Reported measurements

Researchers measured Ta (2773 K) and found that its thermal conductivity is 72 W/(m K).

Researchers measured SiO2 (amorphous, fused quartz) and found that its thermal conductivity is 1.34 W/(m K).

When YAlO3 (perovskite, undoped, along b, 298 K) is measured, the thermal conductivity is 10 W/(m K).

When Mg2SiO4 (forsterite, 293 K) is measured, the thermal conductivity is 7.3 W/(m K).

Researchers measured BeO (ceramic, nominally 99.5% pure, 673 K) and found that its thermal conductivity is 83.7 W/(m K).

When Pb0.98Na0.02Te(MgTe)0.04 (lattice part, 298 K) is measured, the thermal conductivity is 2.27 W/(m K).

Researchers measured Cu0.686Zn0.314 (α, 291 K) and found that its thermal conductivity is 109 W/(m K).

When MoSi2 (36.9% bound Si, 293 K) is measured, the thermal conductivity is 48.74 W/(m K).

Researchers measured AlN (ceramic, 5 wt% Y2O3 sintering aid, annealed 20 h at 1800 C, 298 K) and found that its thermal conductivity is 224 W/(m K).

When Os (273 to 373 K) is measured, the thermal conductivity is 87.9 W/(m K).

When Al2O3 (R-3c, sapphire, 298 K) is measured, the thermal conductivity is 37 W/(m K).

When BeO (typical value, 373.2 K) is measured, the thermal conductivity is 213 W/(m K).